For zinc indium telluride, the band gap is 1.4 eV.

Tellurium exhibits a band gap of 0.33 eV.

Tl₅Te₃ is a metal ($E_g$ = 0 eV).

Copper indium ditelluride possesses a band gap of approximately 0.95 eV.